Values from experiment

Experiments find that Ca3Al2Si3O12 (at 589 nm, grossular, approximate, natural mineral) has a refractive index of 1.74.
Experiments find that Na2CO3 (at 589 nm, middle principal value) has a refractive index of 1.537.
Experiment gives CaB3O3(OH)5(H2O)4 (P21/c, at 589 nm, inyoite, greatest principal value) a refractive index of 1.517.
Experiments find that Ca2SiO4 (γ, clinker mineral, greatest principal value) has a refractive index of 1.655.
Experiment gives Ca3Ge(SO4)2(OH)6(H2O)3 (P-62c, at 589 nm, schaurteite, in the basal plane) a refractive index of 1.569.
Experiment gives Al2O3 (R-3c, at 5800 nm, sapphire, birefringent) a refractive index of 1.586.
Experiment gives ThO2 (film, at 2000 nm) a refractive index of 1.75.
Experiment gives LiClO3 (at 589 nm, greatest principal value) a refractive index of 1.64.
Experiment gives Al2SiO5 (at 589 nm, andalusite, mean of highest and lowest indices) a refractive index of 1.64.
Experiments find that InAs (extrapolated to infinite wavelength) has a refractive index of 3.5.
Experiment gives YAlO3 (at 1078.5 nm, orthorhombic perovskite, along b) a refractive index of 1.922.
Experiment gives CaAl2Si6O16(H2O)5 (heulandite, single listed index) a refractive index of 1.485.
Experiment gives Mg6Al2(OH)18(H2O)4 (R-3m, at 589 nm, meixnerite, uniaxial) a refractive index of 1.517.
Experiment gives Fe2(SO4)3(H2O)7 (at 589 nm, kornelite, least principal value) a refractive index of 1.572.
Experiments find that GdF3 (at 589 nm, least principal value) has a refractive index of 1.567.
Experiments find that AlF3 (at 589 nm, in the basal plane) has a refractive index of 1.3765.
Experiment gives Be3Al2Si6O18 (at 589 nm, beryl, hydrothermal, coloured by dopants, in the basal plane) a refractive index of 1.581.
Experiments find that CuInTe2 (long-wavelength limit, 300 K) has a refractive index of 3.05.
Experiments find that NaF (at 5000 nm) has a refractive index of 1.3015.
Experiments find that PbO (average) has a refractive index of 2.61.
Experiments find that FeO(OH) (at 589 nm, goethite, greatest principal value) has a refractive index of 2.45.
Experiments find that CaMg0.97Fe0.03(CO3)2 (R-3, at 671 nm, dolomite, in the basal plane) has a refractive index of 1.6784.
Experiment gives ThSiO4 (at 589 nm, least principal value) a refractive index of 1.898.
Experiments find that NaBi(MoO4)2 (at 404.6 nm, scheelite type, in the basal plane) has a refractive index of 2.509.